## InP (E0 gap)
Measured results
band gap: 1.4 eV

## Sb2Te3 (R-3m, tetradymite, approximate value)
Measured results
band gap: 0.3 eV